Experimental results

| compound | microindentation hardness [kgf/mm²], measured |
|---|---|
| TaB (50 g load) | 3130 |
| Cu90.1Zn9.0Sn0.25Ti0.65 (polycrystal, solid solution, homogenized at 800 C and quenched) | 116 |
| HfN | 1640 |
| Zr0.88Y0.24O2.12 (cubic, load 200 g, along [100]) | 1694 |